Copper diselenide (CuSe2) has no band gap: it is a metal. How wide is the band gap in antimony triselenide (Sb2Se3)? It's 1.2 eV.